Experimental results

Si (ion-implanted electrically active Na, p-type Si, for Na, 923 to 1173 K) | lab-measured | diffusion prefactor D0 0.0147 cm²/s
CdO (absolute value uncertain, diffusion cross-section not well determined, for O, 903 to 1128 K) | lab-measured | diffusion prefactor D0 3800000 cm²/s
Co0.6Mn0.4 (interdiffusion, for Co-Mn, 1133 to 1423 K) | lab-measured | diffusion prefactor D0 0.627 cm²/s
Hf (polycrystal, range spans α and β phases, for Cr, 1183 to 2173 K) | lab-measured | diffusion prefactor D0 0.14 cm²/s